Experimental results

formula & method & formation enthalpy [kcal/mol] \\
\hline
CsNH2 (298 K) & experiment & -28.2 \\
MoO3 (orthorhombic MoO3 type, 298 K) & experiment & -180.3 \\
FeS2 (pyrite, 298 K) & experiment & -42.5 \\
Bi2Te3 (298 K) & experiment & -17.9 \\
CuF2 (298 K) & experiment & -128 \\
Fe4N (298 K) & experiment & -3 \\
HfC (298 K) & experiment & -54.2 \\
MnWO4 (derived using literature thermochemical data, 298 K) & experiment & -315.52 \\
BaC2 (298 K) & experiment & -17.7 \\
SrO2(H2O)8 (298 K) & experiment & -722.6 \\
ZnSiO3 (298 K) & experiment & -306.95 \\
TaB2 (298 K) & experiment & -46 \\
Sn (gray) & experiment & -0.49 \\
Na2SO4 (III, 298 K) & experiment & -330.9 \\
Cu2S (298 K) & experiment & -18.3 \\
MnSiO3 (crystalline, 298 K) & experiment & -302.5 \\